Experimental results

Task: give the experimental result for Fe0.717Al0.283.
Answer: saturation magnetisation 0.81 T

Q: What saturation magnetisation has been measured for Co61.6Gd8.9Mo14.0Ar15.5 (amorphous, film, ferrimagnetic, RF bias sputtered, 298 K)?
A: 0.05 T.

Q: What saturation magnetisation has been measured for Sm2Fe17N3 (slightly nitrogen-deficient, N3-delta, 298 K)?
A: 1.42 T.

Task: give the experimental result for Y3Fe5O12 (Ia-3d, garnet).
Answer: saturation magnetisation 0.18 T

Q: What saturation magnetisation has been measured for Gd2Co17 (R-3m, Th2Zn17 type, 298 K)?
A: 0.726 T.

Q: What saturation magnetisation has been measured for Y3Fe4.5Ga0.5O12 (Ia-3d, polycrystal, garnet)?
A: 0.1 T.

Task: give the experimental result for Fe0.5Pt0.25Ni0.25 (film, L1_0).
Answer: saturation magnetisation 1.659 T

Task: give the experimental result for Sm0.4Y2.6Ga1.2Fe3.8O12 (film, epitaxial film).
Answer: saturation magnetisation 0.02 T

Q: What saturation magnetisation has been measured for Ni (Fm-3m, fcc, 0 K)?
A: 0.6394 T.

Task: give the experimental result for Ba2Co2Fe12O22 (ferroxplana, 298 K).
Answer: saturation magnetisation 0.232 T

Q: What saturation magnetisation has been measured for Yb2Co17 (P63/mmc, Th2Ni17 type, 298 K)?
A: 1.35 T.

Q: What saturation magnetisation has been measured for Ni (4.2 K)?
A: 0.665 T.

Q: What saturation magnetisation has been measured for FeCo (Permendur, nominal 50% Co 50% Fe, 293 K)?
A: 2.45 T.

Q: What saturation magnetisation has been measured for Fe50Co50 (300 K)?
A: 2.5 T.

Task: give the experimental result for Fe0.737Si0.164Al0.099 (saturation induction).
Answer: saturation magnetisation 1 T

Q: What saturation magnetisation has been measured for Y1.8Eu0.2Gd0.5Tb0.5Al0.6Fe4.4O12 (garnet, 298 K)?
A: 0.045 T.

Task: give the experimental result for La2Fe14B (300 K).
Answer: saturation magnetisation 1.38 T

Q: What saturation magnetisation has been measured for Fe (99.98% Fe, hydrogen purified)?
A: 2.15 T.

Task: give the experimental result for Mn0.62Ga0.38 (P4/mmm, film, L1_0, on Cr (001), 300 K).
Answer: saturation magnetisation 0.565 T

Task: give the experimental result for La0.6Sr0.4MnO3 (film, epitaxial on SrTiO3, thicker than 20 nm).
Answer: saturation magnetisation 0.741 T

Q: What saturation magnetisation has been measured for Fe40Ni40B20 (amorphous, film, sputtered, spontaneous value extrapolated from high field)?
A: 1.05 T.

Q: What saturation magnetisation has been measured for Fe0.92Mn0.08Pt (film, epitaxially grown thin film)?
A: 1.17 T.

Task: give the experimental result for MgFe2O4 (spinel, depends on heat treatment, 298 K).
Answer: saturation magnetisation 0.145 T

Q: What saturation magnetisation has been measured for BaSc0.4Fe11.6O19 (film, magnetoplumbite, grown at 50 mTorr O2)?
A: 0.39 T.

Task: give the experimental result for Gd2Fe14B (4.2 K).
Answer: saturation magnetisation 0.9 T

Task: give the experimental result for MgFe2O4 (Fd-3m, spinel, 293 K).
Answer: saturation magnetisation 0.145 T

Task: give the experimental result for CuFe2O4 (film, spinel, as-sputtered in 100% O2, 12 mTorr, along in film plane, 298 K).
Answer: saturation magnetisation 0.148 T

Q: What saturation magnetisation has been measured for Ba2Zn1.5Fe12.5O22 (Y-type, 293 K)?
A: 0.24 T.

Task: give the experimental result for Mn4N (film, 10 nm epitaxial film on SrTiO3).
Answer: saturation magnetisation 0.0831 T

Q: What saturation magnetisation has been measured for Fe0.879Si0.121 (polycrystal, Fe-6.5 wt% Si, rapidly quenched ribbon)?
A: 1.8 T.

Task: give the experimental result for ZrZn2.
Answer: saturation magnetisation 0.04 T

Task: give the experimental result for MnAs (low temperature, T to 0 K).
Answer: saturation magnetisation 1.09 T